Q: What superconducting temperature has been measured for Zr (bulk)?
A: 0.6 K.

Task: give the experimental result for Cu1.7Mo6Se8 (low-temperature modification).
Answer: superconducting temperature 5.7 K